| composition | linear thermal expansion coefficient [10⁻⁶/K], measured |
|---|---|
| ZnSe | 8 |
| Pt (mean over 0 to 100 °C, 273.15 to 373.15 K) | 9 |
| TaN (ε, hexagonal) | 3.2 |
| Lu2W3O12 (orthorhombic, along a, 473 to 1073 K) | -9.7 |
| KCl (73 K) | 20 |
| WC (hexagonal) | 6.1 |
| Mo (Im-3m, bcc, 293 to 1273 K) | 5.3 |
| Al (350 K) | 24 |
| BaCeO3 (perovskite, reducing conditions, 298 to 1273 K) | 11.2 |
| B4C (ceramic, hot pressed) | 3.3 |
| Sb (R-3m, A7, 298 K) | 11 |
| Li (200 K) | 39 |